Reported measurements

[experimental] MgCO3 (298 K): formation enthalpy = -1105 kJ/mol
[experimental] LiAlO2 (298 K): formation enthalpy = -1188.7 kJ/mol
[experimental] AsS (α, realgar, 298.15 K): formation enthalpy = -36 kJ/mol
[experimental] As2O3 (monoclinic, 298 K): formation enthalpy = -640.2 kJ/mol